Reported measurements

formula	elastic constant C11 (experimental) [GPa]
Ta (Im-3m, bcc, 298 K)	267
Cu (fcc)	168.4